Laboratory data

In the laboratory, ErP5O14 (C2/c, monoclinic II, mean over coordination polyhedron, for Er-O) shows a bond length of 2.324 Å.
In the laboratory, Sc3CoC4 (for C-C) shows a bond length of 1.4539 Å.
According to lab measurements, KAl(MoO4)2 (P-3m1, for Mo-O) has a bond length of 1.62 Å.
According to lab measurements, Na3B3O6 (longer of two B-O distances in B3O6 ring ion, for B-O) has a bond length of 1.433 Å.
According to lab measurements, K2Pt(CN)4Cl0.3(H2O)3 (Pt-Pt spacing along stacked-anion chain, for Pt-Pt) has a bond length of 2.87 Å.
In the laboratory, NbSe3 (P21/m, monoclinic, normal form, shortest intrachain anion pair, for Se-Se) shows a bond length of 2.374 Å.
In the laboratory, LiCr3O8 (octahedral site shared randomly by Cr(III) and Li, for Cr-O) shows a bond length of 2.05 Å.
According to lab measurements, MnO2 (rutile type, four of the six M-X bonds, for Mn-O) has a bond length of 1.882 Å.
According to lab measurements, Al2Si4O11 (pyrophyllite dehydroxylate, mean over AlO5 trigonal bipyramid, for Al-O) has a bond length of 1.82 Å.
In the laboratory, RuO2 (P42/mnm, rutile, metal-metal distance along octahedral chain, for Ru-Ru) shows a bond length of 3.107 Å.
In the laboratory, LuC2 (for C-C) shows a bond length of 1.276 Å.
In the laboratory, EuAgAs (P63/mmc, Ni2In type, for Ag-Eu) shows a bond length of 3.3 Å.